Measured properties

composition, source, hole mobility [cm²/(V s)]
"Si (intrinsic, typical value)", experimental, 500
"C (film, 1e+14 carriers per cm³, diamond, boron-doped homoepitaxial CVD film, well below natural crystal mobility, Hall, 298 K)", experimental, 290